| formula | Vickers hardness [kgf/mm²], measured |
|---|---|
| Si3N4 (ceramic, 96.8% dense) | 1750 |
| AlN | 1200 |
| Si3N4 (P63, (100) face, β, HV 0.025) | 2100 |
| Ti (high purity, under 10 mass ppm O) | 64 |
| B4C (ceramic, HV1, dense) | 3700 |
| Zr0.8Tm0.2O1.9 (Fm-3m, polycrystal, cubic fluorite, arc-melted, 50 g load, nominal composition) | 1450 |
| Ru (P63/mmc, hcp, on basal plane) | 200 |
| Si (Fd-3m, diamond, microhardness) | 1320 |
| PbHgCu3BiSe5 (petrovicite, 25 g load) | 102 |
| TaN (HV 0.05, 50 gf load) | 1150 |
| U (polycrystal, γ, 1100 K) | 1 |
| PuAs (Fm-3m, NaCl type) | 155 |